Laboratory data

## Fe1.27Ni1.27Te2 (R3m, high-temperature rhombohedral (Fe,Ni)3Te2(h))
Measured results
unit cell: a = 3.972 Å, c = 20.34 Å

## Cu2MnGeS4 (orthorhombic)
Measured results
unit cell: b = 6.517 Å

## MgGeO3 (hexagonal)
Measured results
unit cell: a = 4.94 Å, c = 13.76 Å

## CoFeGaO4 (Fd-3m, spinel)
Measured results
unit cell: a = 8.361 Å